Laboratory data

Experiments find that Al2O3 (R-3c, α, for Fe, 1473 to 1973 K) has a diffusion prefactor D0 of 3.6e-05 cm²/s.
Experiments find that Co (for Fe, 1081 to 1396 K) has a diffusion prefactor D0 of 0.34 cm²/s.
Experiments find that Nb (Im-3m, bcc, for N) has a diffusion prefactor D0 of 0.009 cm²/s.
Experiments find that Na (bcc, for Na) has a diffusion prefactor D0 of 0.72 cm²/s.
Experiment gives GaAs (effective, n-type Si-doped, deuterium plasma exposure, for H) a diffusion prefactor D0 of 115 cm²/s.
Experiments find that Fe (α, low hydrogen concentration, for H) has a diffusion prefactor D0 of 0.00078 cm²/s.
Experiment gives ZnO (polycrystal, for Zn, 1070 to 1670 K) a diffusion prefactor D0 of 100 cm²/s.
Experiment gives SiC (with activation energy 4.9 eV, for Al) a diffusion prefactor D0 of 1.8 cm²/s.